When CsCdTbSe3 ((010) face, orthorhombic) is measured, the band gap is 2.67 eV.
Researchers measured Te (hexagonal) and found that its band gap is 0.33 eV.